Q: What diffusion prefactor D0 has been measured for W (for N, 1873 to 3273 K)?
A: 0.0011 cm²/s.

Task: give the experimental result for InAs (for Te).
Answer: diffusion prefactor D0 3.4e-05 cm²/s

Q: What diffusion prefactor D0 has been measured for Ti (Im-3m, β, 1 atm N2, for N, 1173 to 1873 K)?
A: 0.035 cm²/s.

Task: give the experimental result for Fe (Fm-3m, γ, for C).
Answer: diffusion prefactor D0 0.15 cm²/s

Q: What diffusion prefactor D0 has been measured for Nb (0.15 at.% O, for O, 315 to 423 K)?
A: 0.021 cm²/s.

Task: give the experimental result for Nb2O5 (film, γ, for O, 813 to 1113 K).
Answer: diffusion prefactor D0 1 cm²/s

Q: What diffusion prefactor D0 has been measured for Nb (chemical diffusion, 0.3-1.0 at.% C, for C, 1873 to 2393 K)?
A: 0.018 cm²/s.

Task: give the experimental result for CaSiO3 (α, preliminary data, for Ca).
Answer: diffusion prefactor D0 70000 cm²/s

Task: give the experimental result for Si (interstitial Fe, for Fe, 273 to 1343 K).
Answer: diffusion prefactor D0 0.0011 cm²/s

Q: What diffusion prefactor D0 has been measured for GaAs (for Zn)?
A: 3e-07 cm²/s.

Q: What diffusion prefactor D0 has been measured for Pr (for Au, 1070 to 1180 K)?
A: 0.033 cm²/s.

Task: give the experimental result for YbPO4 (I41/amd, zircon structure, 3He, synthetic, preferentially parallel to c, for He, along c).
Answer: diffusion prefactor D0 179 cm²/s

Q: What diffusion prefactor D0 has been measured for Ni (fcc, for D, 125 to 160 K)?
A: 0.00088 cm²/s.

Q: What diffusion prefactor D0 has been measured for Al (0.5 at.% Si, for Si, 740 to 870 K)?
A: 0.9 cm²/s.

Task: give the experimental result for Pu (Im-3m, ε, bcc, for Pu).
Answer: diffusion prefactor D0 0.003 cm²/s

Task: give the experimental result for Th (α, for H, 573 to 1173 K).
Answer: diffusion prefactor D0 0.00292 cm²/s